| compound | elastic constant C22 [GPa], measured |
|---|---|
| Bi2Mn4O10 (mullite-type, 298 K) | 233 |
| SnF2 (monoclinic, Cartesian axes 1 along a, 2 along b, 293 K) | 21 |
| Fe2SiO4 (fayalite, 500 K) | 164 |
| LiCsSO4 (orthorhombic, 298 K) | 62 |